The band gap is 0.92 eV for FeTe₂, 1.6 eV for KBiFe₂O₅, 2.2 eV for Fe₂TiO₅, 0.6 eV for FeAsSe, 2.7 eV for GaFeO₃ and 1.36 eV for Fe₂GeS₄.